As measured, V6Ga5 (δ, hexagonal) is found to have a unit cell of a = 8.51 Å, c = 5.19 Å.
K2SnCl6 (Fm-3m, K2PtCl6 type) was studied experimentally, and its unit cell equals a = 10.003 Å.
ZnS (hexagonal) was studied experimentally, and its unit cell equals a = 3.82 Å, c = 6.26 Å.
SbSBr (BiSCl type) was studied experimentally, and its unit cell equals a = 8.26 Å, b = 3.97 Å, c = 9.79 Å.
As measured, Mn3Al2Si3O12 (Ia-3d, spessartine (garnet), 298 K) is found to have a unit cell of a = 11.61 Å.
As measured, ZnO (P63mc, zincite) is found to have a unit cell of c = 5.239 Å.
NdCo12B6 (R-3m, SrNi12B6 type, 298 K) was studied experimentally, and its unit cell equals c = 7.476 Å.
LaMn0.75Mo0.25O3 (orthorhombic) was studied experimentally, and its unit cell equals a = 5.607 Å, b = 5.675 Å, c = 7.934 Å.
CuInSe2 was studied experimentally, and its unit cell equals a = 5.76 Å.
As measured, Ir0.35Os0.65 (hP2) is found to have a unit cell of a = 2.736 Å, c = 4.342 Å.
As measured, CeB5O8(OH)NO3(H2O)3 is found to have a unit cell of a = 6.465 Å, b = 15.571 Å, c = 10.656 Å.
V (tetragonal, a-axis of low-temperature tetragonal distortion, 76 K) was studied experimentally, and its unit cell equals a = 3.025 Å.
CuGdS2 (monoclinic) was studied experimentally, and its unit cell equals a = 6.36 Å, b = 6.75 Å, c = 7.05 Å.
As measured, RhF6 (cubic high-temperature) is found to have a unit cell of a = 6.13 Å.
As measured, K(H3O)((UO2)(AsO4))2(H2O)6 (P4/ncc) is found to have a unit cell of a = 7.171 Å, c = 18.048 Å.
LaCr0.9Mg0.1O3 (powder, orthorhombic GdFeO3 type) was studied experimentally, and its unit cell equals a = 5.512 Å, b = 5.479 Å, c = 7.752 Å.
As measured, NiNH4(PO3)3 (R3, rhombohedral) is found to have a unit cell of a = 10.13 Å, c = 7.098 Å.
CaLu2S4 (Yb3S4 type) was studied experimentally, and its unit cell equals a = 12.767 Å, b = 3.829 Å, c = 12.958 Å.
As measured, Ba2SiO4 (orthorhombic) is found to have a unit cell of a = 5.798 Å.
Mo (bcc) was studied experimentally, and its unit cell equals a = 3.15 Å.
K2PdCl4 (tetragonal) was studied experimentally, and its unit cell equals a = 7.054 Å, c = 4.108 Å.
As measured, PbBi2S4 (galenobismutite) is found to have a unit cell of b = 4.08 Å, c = 14.49 Å.
As measured, Po (simple cubic) is found to have a unit cell of a = 3.34 Å.
TiO2 (I41/amd, anatase, 623 K) was studied experimentally, and its unit cell equals a = 3.792 Å, c = 9.555 Å.
Ba(Mg0.33Nb0.67)O3 (hexagonal ordered perovskite, Ba(Sr0.33Ta0.67)O3 structure) was studied experimentally, and its unit cell equals a = 5.77 Å, c = 7.08 Å.
Co2FeAl (polycrystal, B2, not annealed; doubled cell, as for L2_1) was studied experimentally, and its unit cell equals a = 5.73 Å.
As measured, Al2LiMn3O9(H2O)3 (lithiophorite, monoclinic, synthetic, supercell with tripled b) is found to have a unit cell of a = 5.06 Å, b = 8.7 Å, c = 9.61 Å.
Te (hexagonal) was studied experimentally, and its unit cell equals a = 4.44 Å, c = 5.912 Å.
Ca2Al(OH)6Br(H2O)2 was studied experimentally, and its unit cell equals a = 5.75 Å, c = 8.1 Å.
In2Te5 (monoclinic) was studied experimentally, and its unit cell equals a = 4.38 Å, b = 16.11 Å, c = 13.37 Å.
As measured, (NH4)2(Cd0.42Mn0.58)2(SO4)3 (P213) is found to have a unit cell of a = 10.262 Å.
As measured, CdSm2Se4 (I-43d, Th3P4 type) is found to have a unit cell of a = 8.87 Å.